Experimental results

- SiO2 (listed separately from SiO2 glass): static permittivity (lab-measured) 4.5
- PbMg0.2233Nb0.4467Ti0.33O3 (film, constant strain, single-crystal film on SrTiO3/Si, along c): static permittivity (lab-measured) 1600
- SrTiO3 (film, perovskite, at 10 kHz, polycrystalline sol-gel film on Al2O3/Pt, tensile stress, 30 K): static permittivity (lab-measured) 345
- Mg3Tb4Al44O75 (ceramic, magnetoplumbite, microwave, nominal composition, minor unknown phase, 298 K): static permittivity (lab-measured) 18.3